compound	thermal conductivity (experimental) [W/(m K)]
CaCO3 (R-3c, calcite, in the basal plane, 273 K)	3.5
Si	147
Cu (99.99% Cu, 293 K)	391
TiO2 (ceramic, 99.5% purity, density 4175 kg/m3, 300 K)	8.4
SiO2 (amorphous, fused silica, 298 K)	1.5
Ti1.008S2 (lattice part, out-of-plane direction of sample, along c, 660 K)	1.8
ThO2 (cubic, 773 K)	5.1
Cu (technical-grade copper, 293 K)	372